According to lab measurements, Th(SO4)2(H2O)8 (P21/c, monoclinic) has a density of 2.78 g/cm³. In the laboratory, Cu2Ba3Sn3Se10 (monoclinic, calculated from X-ray cell) shows a density of 5.384 g/cm³. According to lab measurements, Fe (Im-3m, δ, bcc, 1809 K) has a density of 7.29 g/cm³. In the laboratory, Gd3Ga5O12 (Ia-3d, garnet) shows a density of 7.08 g/cm³. According to lab measurements, Tb2O3 has a density of 7.91 g/cm³. According to lab measurements, Pb5Cl(AsO4)3 (mimetite) has a density of 7.25 g/cm³. In the laboratory, (CaO)2(SiO2)(H2O) (hillebrandite, C2SH (B)) shows a density of 2.66 g/cm³. According to lab measurements, AlB12 has a density of 2.557 g/cm³.